Measured properties

formula, source, Curie temperature [°C]
Ni0.732Fe0.118Cu0.131Mo0.019, measured, 290